Q: What refractive index has been measured for SiO2 (amorphous, at 633 nm, unstressed)?
A: 1.5.

Task: give the experimental result for LiNbO3 (at 500 nm, along c).
Answer: refractive index 2.2

Q: What refractive index has been measured for MnO(OH) (at 589 nm, manganite, middle principal value)?
A: 2.2.

Task: give the experimental result for MnSiO3 (P-1, at 589 nm, rhodonite, natural mineral, some Ca substituting for Mn, greatest principal value).
Answer: refractive index 1.7

Q: What refractive index has been measured for KFeSi3O8 (at 589 nm, iron-microcline, greatest principal value)?
A: 1.6.

Task: give the experimental result for CaCO3 (R-3c, at 2172 nm, calcite, relative to air, along c, 291 K).
Answer: refractive index 1.5

Task: give the experimental result for Fe2Al3Si5AlO18 (at 589 nm, cordierite, least principal value).
Answer: refractive index 1.6

Task: give the experimental result for ZnSO4(H2O)7 (at 656.3 nm, goslarite, least principal value).
Answer: refractive index 1.5

Q: What refractive index has been measured for K3Na(SO4)2 (P-3m1, at 589 nm, aphthitalite, in the basal plane)?
A: 1.5.

Q: What refractive index has been measured for Mg2PO4F (at 589 nm, wagnerite, single listed index)?
A: 1.6.

Q: What refractive index has been measured for NH4Nd(SO4)2(H2O)4 (n_y of biaxial crystal)?
A: 1.5.

Q: What refractive index has been measured for Sr3Si2O7(H2O)3 (at 589 nm, middle principal value)?
A: 1.6.